[lab-measured] Tl2SnS3: band gap = 1.44 eV
[lab-measured] AlAs (indirect, X-point minimum): band gap = 2.17 eV
[lab-measured] CdS (extrapolated to 0 K, Varshni fit, 0 K): band gap = 2.58 eV
[lab-measured] GaSm3Ge0.5S7 (hexagonal, approximate value): band gap = 2.5 eV
[lab-measured] BaF2 (Fm-3m, cubic fluorite): band gap = 11.0 eV
[lab-measured] InSe (hexagonal, 30 K): band gap = 1.32 eV
[lab-measured] ZnO (direct, 300 K): band gap = 3.34 eV
[lab-measured] BN (hexagonal, direct): band gap = 6.0 eV
[lab-measured] CuInSe2 (chalcopyrite, approximate value): band gap = 1.0 eV
[lab-measured] Al2O3 (approximate value): band gap = 8.7 eV
[lab-measured] PbTe (77 K): band gap = 0.22 eV
[lab-measured] AlP (extrapolated to 0 K, Varshni fit, 0 K): band gap = 2.49 eV